{"formula": "TaBr5 (orthorhombic)", "source": "measured", "unit cell": "c = 18.66 Å"}
{"formula": "Ho2O2SO4 (powder, orthorhombic)", "source": "measured", "unit cell": "b = 4.008 Å"}
{"formula": "Ca4Na6(SO4)6F2 (P63/m, apatite)", "source": "measured", "unit cell": "a = 9.52 Å"}
{"formula": "Ca0.02Mg0.22Zn0.76CO3 (R-3c, smithsonite (calcite type), natural crystal, approximate composition)", "source": "measured", "unit cell": "c = 14.994 Å"}